Values from experiment

According to lab measurements, Cs2NaLaI6 (orthorhombic) has a unit cell of a = 8.761 Å, b = 12.436 Å, c = 8.627 Å.
In the laboratory, Co2N (orthorhombic, Co2N type) shows a unit cell of a = 2.848 Å, b = 4.636 Å, c = 4.339 Å.
In the laboratory, CuAl0.5Cr0.5S2 (I-42d, chalcopyrite) shows a unit cell of a = 5.312 Å, c = 10.389 Å.
In the laboratory, Al2Si2O5(OH)4 (kaolinite, monoclinic) shows a unit cell of a = 5.13 Å, b = 8.9 Å.
According to lab measurements, Nb2N (film, hexagonal, grown on MgO (100) at 20 mTorr, N/Nb 0.58) has a unit cell of a = 3.1 Å, c = 5.01 Å.
In the laboratory, Kr (Fm-3m, fcc, 82 K) shows a unit cell of a = 5.68 Å.
According to lab measurements, MnAs0.92P0.08 (powder, MnP type, 298 K) has a unit cell of a = 5.615 Å, b = 3.56 Å, c = 6.28 Å.
In the laboratory, Ru2Zr (P63/mmc, MgZn2 type (C14)) shows a unit cell of a = 5.13 Å, c = 8.49 Å.